Measured properties

composition & method & static permittivity \\
\hline
LiGaO2 (clamped, Z-cut, along c) & experiment & 8 \\
Y2BaCu0.2Ni0.8O5 (ceramic, at 12.8 GHz) & experiment & 13.8 \\
ZnS (at 35 GHz) & experiment & 8.39 \\
LiNbO3 (clamped, congruent, doped 2 mol% ZrO2, along c, 298 K) & experiment & 25 \\